Measurements on TiBr2 (powder, 298 K) yield a formation enthalpy of -405.43 kJ/mol.
By experiment, one obtains for CoSi (298 K) a formation enthalpy of -95.9 kJ/mol.
Measurements on ZrF4(H2O)3 (298 K) yield a formation enthalpy of -2819.8 kJ/mol.
By experiment, one obtains for Co(IO3)2 (298.15 K) a formation enthalpy of -520.2 kJ/mol.
By experiment, one obtains for CsH a formation enthalpy of -49.9 kJ/mol.
By experiment, one obtains for MnI2 (298 K) a formation enthalpy of -248 kJ/mol.
By experiment, one obtains for AuSe (β, 298 K) a formation enthalpy of -3.9 kJ/mol.
Measurements on La2S3 (298 K) yield a formation enthalpy of -1180 kJ/mol.